Reported measurements

GaAs (semi-insulating, 298 to 573 K) was studied experimentally, and its linear thermal expansion coefficient equals 5.7 10⁻⁶/K.
As measured, Si3N4 (ceramic, approximate mean over range, 298 to 1523 K) is found to have a linear thermal expansion coefficient of 3.6 10⁻⁶/K.
Pt0.678Rh0.322 (273 to 1173 K) was studied experimentally, and its linear thermal expansion coefficient equals 10.23 10⁻⁶/K.
As measured, Y2O3 is found to have a linear thermal expansion coefficient of 6.8 10⁻⁶/K.
Be2C (300 to 673 K) was studied experimentally, and its linear thermal expansion coefficient equals 9.5 10⁻⁶/K.
GeO2 (amorphous) was studied experimentally, and its linear thermal expansion coefficient equals 7.1 10⁻⁶/K.
W (123 to 2403 K) was studied experimentally, and its linear thermal expansion coefficient equals 5.5 10⁻⁶/K.
Gd3Sc2Ga3O12 (cubic garnet, 300 K) was studied experimentally, and its linear thermal expansion coefficient equals 7.8 10⁻⁶/K.